{"formula": "TiC0.96 (load 50 g)", "source": "lab-measured", "microindentation hardness [kgf/mm²]": 3170}
{"formula": "Zn (metallurgical (not electrodeposited))", "source": "lab-measured", "microindentation hardness [kgf/mm²]": 21}
{"formula": "VN (nitrogen-deficient, 16.8% N, load 50 g)", "source": "lab-measured", "microindentation hardness [kgf/mm²]": 1520}
{"formula": "TbB6 (load 100 g)", "source": "lab-measured", "microindentation hardness [kgf/mm²]": 2300}
{"formula": "ZrO2 (listed under fluorite structure)", "source": "lab-measured", "microindentation hardness [kgf/mm²]": 1200}
{"formula": "CuAu (ordered, 20 g load, 30 s dwell, 673 K)", "source": "lab-measured", "microindentation hardness [kgf/mm²]": 116.4}
{"formula": "NbN (cubic)", "source": "lab-measured", "microindentation hardness [kgf/mm²]": 1400}
{"formula": "Mo2C (hcp, 100 g load)", "source": "lab-measured", "microindentation hardness [kgf/mm²]": 1479}
{"formula": "Al0.9787Cu0.0213 (polycrystal, solid-solution grain in air-cooled alloy, composition from hardness calibration curve, 298 K)", "source": "lab-measured", "microindentation hardness [kgf/mm²]": 89}
{"formula": "NbSi2 (100 g load)", "source": "lab-measured", "microindentation hardness [kgf/mm²]": 1080}
{"formula": "Pd0.23Co0.77 (film, electrodeposited from pyrophosphate bath)", "source": "lab-measured", "microindentation hardness [kgf/mm²]": 540}
{"formula": "Al (5 g load, annealed, automatic loading, mean of 10)", "source": "lab-measured", "microindentation hardness [kgf/mm²]": 19.5}
{"formula": "Bi (film, electrodeposited, chloride bath)", "source": "lab-measured", "microindentation hardness [kgf/mm²]": 28}
{"formula": "Ni (polycrystal, melted and wrought, grain size 18 um, 298 K)", "source": "lab-measured", "microindentation hardness [kgf/mm²]": 91}
{"formula": "VC (fcc, 50 g load)", "source": "lab-measured", "microindentation hardness [kgf/mm²]": 2094}
{"formula": "Cu (film, electrodeposited from cyanide bath)", "source": "lab-measured", "microindentation hardness [kgf/mm²]": 120}
{"formula": "TiC (50 g load, 293 K)", "source": "lab-measured", "microindentation hardness [kgf/mm²]": 3200}
{"formula": "TiB2 (bar, c-axis, along [10-10])", "source": "lab-measured", "microindentation hardness [kgf/mm²]": 2350}
{"formula": "TiC (873 K)", "source": "lab-measured", "microindentation hardness [kgf/mm²]": 900}
{"formula": "TiN (cubic)", "source": "lab-measured", "microindentation hardness [kgf/mm²]": 1800}
{"formula": "NbC (cubic)", "source": "lab-measured", "microindentation hardness [kgf/mm²]": 2400}
{"formula": "Zr5Si3 (P63/mcm, 50 g load, impurity-stabilised (C, N, B or O))", "source": "lab-measured", "microindentation hardness [kgf/mm²]": 1340}
{"formula": "W2B (I4/mcm, C16, tetragonal, 50 g load)", "source": "lab-measured", "microindentation hardness [kgf/mm²]": 2350}
{"formula": "TaB (load 50 g)", "source": "lab-measured", "microindentation hardness [kgf/mm²]": 3130}